{"formula": "Pb0.44Ca0.56Fe0.55W0.1Nb0.35O3 (ceramic, microwave frequency)", "source": "measured", "static permittivity": 91.3}
{"formula": "Al2O3 (ceramic, at 2460 MHz, sintered, density 3.91 g/cm3, 295 K)", "source": "measured", "static permittivity": 9.25}
{"formula": "CdS (hexagonal 6mm, unclamped (constant stress), in the basal plane)", "source": "measured", "static permittivity": 9.35}
{"formula": "NdTiNbO6 (ceramic, at 4.93 GHz)", "source": "measured", "static permittivity": 52}
{"formula": "AgCl (at 2 MHz)", "source": "measured", "static permittivity": 12.3}
{"formula": "S (rhombic, at 1 kHz, along a, 298 K)", "source": "measured", "static permittivity": 3.8}
{"formula": "PbSe (from measured phonon frequencies via Lyddane-Sachs-Teller relation, 298 K)", "source": "measured", "static permittivity": 250}
{"formula": "SiO2 (amorphous, fused silica, typical approximate value)", "source": "measured", "static permittivity": 3.6}
{"formula": "(Sm0.5Li0.5TiO3)0.6(Sm0.5Na0.5TiO3)0.4 (ceramic, perovskite, at microwave frequency)", "source": "measured", "static permittivity": 75}
{"formula": "SnTe3O8 (ceramic, microwave, about 4 GHz, 12% porosity)", "source": "measured", "static permittivity": 32}
{"formula": "Ta2O5 (amorphous, film, at 100 kHz, annealed at 500 C)", "source": "measured", "static permittivity": 29.2}
{"formula": "Ca0.7La0.15Nd0.15Ti0.7Ga0.15Al0.15O3 (ceramic, microwave frequency)", "source": "measured", "static permittivity": 45}
{"formula": "LuAlO3 (film, hexagonal)", "source": "measured", "static permittivity": 10}
{"formula": "DyFeO3 (real part, at submillimetre wavelengths (100-1000 GHz), near F-mode AFMR, along c, 300 K)", "source": "measured", "static permittivity": 26.2}
{"formula": "CdS (hexagonal 6mm, clamped (constant strain), along c)", "source": "measured", "static permittivity": 9.5}
{"formula": "BaTiO3 (ceramic, approximate, capacitor material, 298 K)", "source": "measured", "static permittivity": 5000}